Measured properties

formula & method & magnetic order \\
\hline
La0.5Nd0.15Ca0.35MnO3 (Pnma, polycrystal, orthorhombic perovskite) & experiment & ferromagnetic \\
CeAl2 (modulated moment) & experiment & antiferromagnetic \\
PuBi & experiment & antiferromagnetic \\
Mn4N (Pm-3m, ε, γ′-Fe4N type, noncollinear spin structure) & experiment & ferrimagnetic \\
Tm2Co7B3 & experiment & ferrimagnetic \\
FeS (NiAs-type) & experiment & antiferromagnetic \\
HfFe2 (Fd-3m, λ2 (MgCu2 type)) & experiment & ferromagnetic \\
Fe2SiO4 (Pnma, fayalite (olivine), collinear along b (Pnma) on M2, canted on M1) & experiment & antiferromagnetic \\
EuRh2Si2 & experiment & antiferromagnetic \\
ErFeAl (P63/mmc, MgZn2 type) & experiment & ferromagnetic \\
CoTa3S6 & experiment & antiferromagnetic \\
LaVO3 & experiment & antiferromagnetic \\